Reported measurements

When AgCrSnSe4 (Fd-3m, spinel) is measured, the density is 5.978 g/cm³. Researchers measured Cu2.47Ba6Cd0.52Sn4S16 (cubic, calculated from X-ray cell) and found that its density is 4.352 g/cm³. When CaS (Fm-3m, NaCl type) is measured, the density is 2.61 g/cm³. Researchers measured CaMgAsO4F (Cc, tilasite, from unit cell) and found that its density is 3.78 g/cm³. When Dy2Si2O7 (powder, type E (orthorhombic), 293 K) is measured, the density is 5.75 g/cm³. Researchers measured SiC (β, whisker) and found that its density is 3.15 g/cm³. When Pb3SO6 (β, monoclinic) is measured, the density is 7.59 g/cm³. When ZnS (P63mc, wurtzite, 300 K) is measured, the density is 4.1 g/cm³.